CeNi2Ge2 is a metal, with no gap. For CePt4Ge12, the gap is zero.